Experimental results

According to lab measurements, SiO2 (quartz, rotated AT-cut plate axes, not standard crystal axes) has a piezoelectric coefficient e26 of -0.09595 C/m².